Measured properties

## LiDyS2 (Fm-3m, NaCl type, cations statistically distributed)
Experimental results
unit cell: a = 5.47 Å

## KAlSiO4 (H2_8)
Experimental results
unit cell: a = 5.17 Å, c = 8.67 Å

## La1.7Sr0.3Ca0.9Y0.1Cu2O6 (I4/mmm, ceramic, 326 structure, tetragonal, nominal composition, O2-HIP annealed)
Experimental results
unit cell: a = 3.83 Å, c = 19.54 Å

## NbN (powder, δ (NbN II), hexagonal)
Experimental results
unit cell: a = 2.97 Å, c = 5.54 Å

## Mo31Cr18Co51 (R-3, R phase)
Experimental results
unit cell: a = 10.9 Å, c = 19.3 Å

## NbGa3
Experimental results
unit cell: a = 3.79 Å

## Cu8SiS6 (orthorhombic)
Experimental results
unit cell: a = 6.99 Å

## Nb3Rh0.05Au0.95 (Pm-3n, Cr3Si type)
Experimental results
unit cell: a = 5.2 Å